- Mo2C (polycrystal, alpha-Mo2C, orthorhombic, computed per mole of Mo atoms, not per all atoms; nominal composition Mo0.65C0.35, calorimetric): Debye temperature (lab-measured) 473 K